Measured properties

compound, source, band gap [eV]
"Be0.08Mg0.52Zn0.40O (film, MBE-grown)", experimental, 5.11
"CrSi2 (P6222, C40, thermal gap, Hall coefficient vs temperature)", experimental, 0.3
B, experimental, 1.56
"SiC (R3m, 15R, 4 K)", experimental, 2.99
BaFBr (Eu2+-doped phosphor), experimental, 8.2
"Ga0.51In0.49P (film, low temperature, 100 A superlattice barrier layers, photoluminescence)", experimental, 1.98
"SiO2 (amorphous, film, approximate, at Si-SiO2 interface, electron photoemission)", experimental, 9.0
Fe2O3, experimental, 2.0
CaBi4Ti4O15, experimental, 3.36
HfO2 (film), experimental, 5.1
"AlN (F-43m, zincblende, 0 K)", experimental, 5.4
K2EuSiSe5 (monoclinic), experimental, 2.0
SiO2, experimental, 9.5
"SiC (P63mc, 4H, indirect, 300 K)", experimental, 3.28
"ZnTe (F-43m, sphalerite)", experimental, 2.34
"GaN (P63mc, wurtzite, parabolic-band fit, uncertainty 0.3 eV, EELS Kramers-Kronig fit)", experimental, 3.4